SiC (ceramic, engineering ceramic, density 3.10 g/cm3, 293 K) by measurement -> thermal conductivity 125 W/(m K)
HfB2 (P6/mmm, highest literature value, may be lowered by porosity and impurities) by measurement -> thermal conductivity 104 W/(m K)
SiO2 (amorphous, 373 K) by measurement -> thermal conductivity 1.5 W/(m K)
Ca (600 K) by measurement -> thermal conductivity 178 W/(m K)
Gd2Zr2O7 (Fd-3m, pyrochlore, 1473 K) by measurement -> thermal conductivity 1.6 W/(m K)
Bi2Te3 (n-type, 3e17 cm-3 at 77 K, 80 K) by measurement -> thermal conductivity 6.4 W/(m K)
Al (293 K) by measurement -> thermal conductivity 242 W/(m K)
Au (573 K) by measurement -> thermal conductivity 299 W/(m K)
Pb (573 K) by measurement -> thermal conductivity 32 W/(m K)
Pu (α, monoclinic) by measurement -> thermal conductivity 6.5 W/(m K)
Si3N4 (ceramic, dense) by measurement -> thermal conductivity 30 W/(m K)
Nb (200 K) by measurement -> thermal conductivity 53 W/(m K)
Ni (273.15 K) by measurement -> thermal conductivity 95 W/(m K)
Cd (P63/mmc, hcp, 298 K) by measurement -> thermal conductivity 94 W/(m K)
Nb (polycrystal, bcc, 99.97 wt% pure, recrystallized) by measurement -> thermal conductivity 54 W/(m K)
SrO (Fm-3m, rocksalt, 270 K) by measurement -> thermal conductivity 11 W/(m K)